Reported measurements

composition & method & linear thermal expansion coefficient [10⁻⁶/K] \\
\hline
Pu (Im-3m, ε, bcc, phase stable 479 to 640 C) & experiment & 36.5 \\
Ti (P63/mmc, α, 273 to 373 K) & experiment & 8.41 \\
Tb (P63/mmc, hcp, 298 to 773 K) & experiment & 9.48 \\
ZnSe & experiment & 7.8 \\
S (Fddd, alpha orthorhombic, 323 to 351 K) & experiment & 86.33 \\
Sn (323 K) & experiment & 23.1 \\
HfC (Fm-3m, NaCl type) & experiment & 6.73 \\
As (along c, 298 K) & experiment & 41 \\